Task: give the experimental result for KB5O8(H2O)4.
Answer: piezoelectric coefficient d24 1.7 pC/N

Q: What piezoelectric coefficient d24 has been measured for SrBi2Nb1.9V0.1O9 (ceramic, hot-forged, grain-oriented)?
A: 10 pC/N.